## KPF2O2 (2p, for P)
Measured results
core-level binding energy: 134.8 eV

## ZnO (1s, referenced to C 1s at 285.0 eV, for O)
Measured results
core-level binding energy: 530.4 eV

## Cs2OsCl6 (4f7/2, for Os)
Measured results
core-level binding energy: 54.8 eV

## TiOF2 (film, Ti 2p, deconvoluted peak, surface layer on fluorinated TiAl particles, C 1s at 284.8 eV, for Ti)
Measured results
core-level binding energy: 460.5 eV